Experiments find that Au ((110) face, at 2480 nm, electropolished) has an extinction coefficient of 16.61.
Experiment gives Si (at 590 nm) an extinction coefficient of 0.02.
Experiments find that Ru (at 633 nm, along c) has an extinction coefficient of 4.71.
Experiment gives Ag (at 1000 nm) an extinction coefficient of 6.76.
Experiment gives Mn (at 435.8 nm, in vacuum) an extinction coefficient of 2.62.
Experiments find that Al (film, at 650 nm, vacuum-evaporated, 1961 high-purity film) has an extinction coefficient of 7.11.
Experiments find that K (at 589.3 nm, 298 K) has an extinction coefficient of 1.5.
Experiments find that CoRhFeO4 (Fd-3m, ceramic, at 700 nm, spinel, approximate) has an extinction coefficient of 0.25.
Experiment gives Ge2Sb2Te5 (amorphous, film, at 650 nm) an extinction coefficient of 1.9.
Experiment gives TiN0.8C0.2 (at 600 nm) an extinction coefficient of 2.38.
Experiment gives TiO2 (amorphous, film, at 550 nm, ion beam sputtered, annealed in air at 275 C) an extinction coefficient of 0.00151.
Experiment gives Ag (at 700 nm, bulk metal) an extinction coefficient of 4.62.